Nb₂PdSe₅ is a metal, with no bandgap.

What is the bandgap of GeNb₂? It has none, as it is a metal.